Values from experiment

Task: give the experimental result for BeO (ceramic, 373 K).
Answer: thermal conductivity 219.8 W/(m K)

Task: give the experimental result for UO2 (Fm-3m, fluorite).
Answer: thermal conductivity 7.53 W/(m K)

Q: What thermal conductivity has been measured for Zn (P63/mmc, hcp, 300 K)?
A: 121 W/(m K).

Q: What thermal conductivity has been measured for Li (293 K)?
A: 77 W/(m K).

Q: What thermal conductivity has been measured for Al6Si2O13 (mullite, 298 K)?
A: 6.3 W/(m K).

Q: What thermal conductivity has been measured for Gd2Zr2O7 (dense, 1273 K)?
A: 1.1 W/(m K).

Task: give the experimental result for InSb (zincblende, 298 K).
Answer: thermal conductivity 17 W/(m K)

Task: give the experimental result for Pb (373 K).
Answer: thermal conductivity 33.38 W/(m K)

Q: What thermal conductivity has been measured for Fe (Armco iron, 0.023% C, 673 K)?
A: 48.5 W/(m K).

Q: What thermal conductivity has been measured for NH4H2PO4 (along a, 313 K)?
A: 1.25 W/(m K).

Q: What thermal conductivity has been measured for Mo (300 K)?
A: 145.4 W/(m K).

Task: give the experimental result for Al2O3 (ceramic, 99.6% Al2O3 substrate, 673 K).
Answer: thermal conductivity 12.6 W/(m K)